Measured properties

| formula | static permittivity, lab-measured |
|---|---|
| BeO (ceramic, ceramic of density 2.8 g/cm3) | 6.5 |
| PbZr0.52Ti0.48O3 (film, clamped, polycrystalline film on substrate) | 1550 |
| GdScO3 (amorphous, film, approximate, same value for all three scandates) | 22 |
| Ba4.2(Sm0.5La0.5)9.2Ti18O54 (ceramic, at 3.3 GHz) | 93 |
| ZnO (hexagonal, free (constant stress), in the basal plane) | 8.1 |
| HfO2 (film) | 22 |
| C (diamond) | 5.58 |
| Zn1.2Ti0.133Zr0.067Fe1.6O4 (α) | 42 |
| Ba3ZnNb2O9 (ceramic, perovskite, at 9.5 GHz, annealed in N2) | 41 |
| BaZr0.25Ti0.75O3 (film, perovskite, epitaxial film on (100) LaAlO3, zero bias field, at 7.9 GHz) | 413 |
| Ba0.917Ca0.083TiO3 (ceramic, tetragonal perovskite, poled, clamped (constant strain), along poling axis) | 910 |
| SmAlO3 (ceramic, at 10 GHz) | 20.4 |
| Ca2YbTaO6 (ceramic, at 9.6 GHz) | 21.2 |
| MgO (Fm-3m, periclase, 100 Hz to 100 MHz, 298 K) | 9.7 |
| MgO (ceramic, at 1 MHz) | 9.1 |
| CdS (P63mc, wurtzite, clamped, along c) | 9.25 |
| CaCO3 (component 11, at 94 GHz, 298 K) | 8.67 |
| NaF | 5.1 |
| C (Fd-3m, diamond, natural, type I) | 5.7 |
| GdAlO3 (ceramic, perovskite, at microwave frequency) | 18 |
| ZnSe | 8.66 |
| Ge (diamond, 298 K) | 16.3 |
| KCl (sylvite, 298 K) | 4.94 |
| C (diamond, hundreds of MHz to tens of GHz) | 5.7 |